Consider FeNbO4, which has a gap of around 2.05 eV.

What is the gap of OsNb? It has none, as it is a metal.